Reported measurements

In the laboratory, Ag3CuS2 (jalpaite) shows a density of 6.76 g/cm³.

In the laboratory, Pu (298 K) shows a density of 19.81 g/cm³.